ZrTe₃ is a metal (Eg = 0 eV). For Zr₃Bi, the band gap is zero. How wide is the band gap in Ti0.95Zr0.05O2? It's 2.81 eV. Pb₃Zr₅ is a metal (Eg = 0 eV).